{"formula": "Ca3Al2(SiO4)3 (grossular garnet, 300 K)", "source": "measured", "volume thermal expansion coefficient [10⁻⁶/K]": 19}
{"formula": "SiO2 (amorphous, 298 K)", "source": "measured", "volume thermal expansion coefficient [10⁻⁶/K]": 1.2}
{"formula": "Al2SiO5 (sillimanite, 298 K)", "source": "measured", "volume thermal expansion coefficient [10⁻⁶/K]": 14}
{"formula": "P2O5 (amorphous, 78 to 195 K)", "source": "measured", "volume thermal expansion coefficient [10⁻⁶/K]": 140}